In the laboratory, BeMg3Al8O16 (at 589 nm, taaffeite, least principal value) shows a refractive index of 1.718.